| compound | bond length [Å], experimental |
|---|---|
| Mg2SiO4 (forsterite, mean over M(1) octahedron, for Mg-O) | 2.101 |
| Au2S (cuprite, for Au-S) | 2.17 |
| CuFe2S3 (Pnma, cubanite, shortest of 4 bonds, for Cu-S) | 2.25 |
| AlP (for Al-P) | 2.36 |